Reported measurements

| formula | density [g/cm³], measured |
|---|---|
| Ba(H2PO2)2(H2O) (290 K) | 2.9 |
| NH2OH (solid, 291 K) | 1.35 |
| Ni2MnGa (Fm-3m, L2_1, X-ray density from cell with a = 5.805 A) | 8.22 |
| Mn2P (P-62m, Fe2P type) | 6.32 |
| CeO2 (theoretical (fully dense)) | 7.2 |
| CaCO3 (calcite, given as specific gravity) | 2.7 |
| Fe2(CrO4)2Cr2O7(H2O)4 (P2/c, α) | 2.69 |
| Al2O3 (fibre) | 3.99 |
| SiC (P63mc, α, hexagonal, polytype uncertain) | 3.21 |
| Sb0.508Sn0.492 | 6.929 |
| F2 (α, monoclinic) | 1.97 |
| Ag0.972Pt0.028 | 10.7 |
| ZnIn2Se4 (defect chalcopyrite) | 5.44 |
| Cu4SnS4 (β, orthorhombic) | 5.05 |
| EuO | 8.25 |
| Li4SnS4(H2O)13 (cubic, calculated from X-ray cell, 193 K) | 1.63 |
| Sr (293 K) | 2.67 |
| CuFe2(SO4)4(H2O)6 (ransomite) | 2.63 |
| PbWO4 (stolzite) | 8.12 |
| Dy2O3 | 8 |
| Ca2MgSi2O7 | 2.94 |
| GdAl2 | 5.689 |
| K2UO2(SO4)2(H2O)2 (Pnma, calculated from measured cell) | 3.31 |
| LiYO2 (laser host, lightly Yb-doped) | 4.12 |
| VClO | 3.45 |
| Na4P2O7(H2O)10 (printed as relative density) | 1.82 |
| GeP5 (R3m, rhombohedral) | 3.65 |
| MgCO3(H2O)5 (P21/m, lansfordite, calculated from X-ray cell) | 1.693 |
| Pr (first of two listed values) | 6.782 |
| PbCrO4 (298 K) | 5.8 |
| Lu2SiO5 (doped with 0.22% Ce) | 7.4 |
| Nd (P63/mmc, hcp (A3)) | 6.984 |